Another example is CsGaSnS4, with an energy gap of 3.02 eV.

Nb4Sn has no energy gap: it is a metal.